C (Fd-3m, diamond, synthetic, 298 K) was studied experimentally, and its thermal conductivity equals 3150 W/(m K). As measured, Cu (oxygen-free copper, 298 K) is found to have a thermal conductivity of 394 W/(m K). ZrO2 (ceramic, tetragonal (Y-TZP), yttria-stabilised) was studied experimentally, and its thermal conductivity equals 3 W/(m K). MgAl2O4 (ceramic, spinel, 373 K) was studied experimentally, and its thermal conductivity equals 15.1 W/(m K). Ce (polycrystal, 1000 K) was studied experimentally, and its thermal conductivity equals 22 W/(m K). BeO (1273 K) was studied experimentally, and its thermal conductivity equals 19.2 W/(m K). As measured, Y2O3 (cubic, undoped) is found to have a thermal conductivity of 12.8 W/(m K). As measured, Au (Fm-3m, fcc) is found to have a thermal conductivity of 316 W/(m K). Pr (298 K) was studied experimentally, and its thermal conductivity equals 13.2 W/(m K). As measured, GdB6 (ceramic, lattice part, total minus Wiedemann-Franz electronic part, hot-pressed, 298 K) is found to have a thermal conductivity of 5.86 W/(m K). SiO2 (amorphous, film, evaporated, 1000 nm thick, 1810 kg/m3, 300 K) was studied experimentally, and its thermal conductivity equals 0.69 W/(m K). As measured, Ba (300 K) is found to have a thermal conductivity of 20.5 W/(m K).